| formula | unit cell, measured |
|---|---|
| Tl3Co(NO2)6 (J2_1 or related cubic structure) | a = 10.74 Å |
| K2ZrSi6O15 (dalyite, triclinic) | b = 7.73 Å |
| CdI2 (hexagonal) | a = 4.24 Å, c = 6.84 Å |
| Al2O3 (γ, cubic spinel) | a = 7.9 Å |
| Cu2S (hexagonal high-temperature form, high-temperature modification) | c = 6.68 Å |
| Bi2GeO5 | a = 15.697 Å, b = 5.493 Å, c = 5.384 Å |
| FePO4 (P3121, berlinite type) | a = 5.036 Å, c = 11.255 Å |
| Mn (P4132, β) | a = 6.326 Å |
| Ge3N2 (orthorhombic) | a = 3.88 Å, b = 7.1 Å, c = 5.94 Å |
| Ca2(HPO4)(SO4)(H2O)4 (ardealite) | a = 5.68 Å, c = 6.29 Å |
| NaVO2 (R-3m, α-NaFeO2 type, approximate, recalculated lattice parameters) | a = 3.01 Å, c = 16.07 Å |
| LiNbO3 (film, strained film on c-plane sapphire, grown at 710 C, 298 K) | c = 13.801 Å |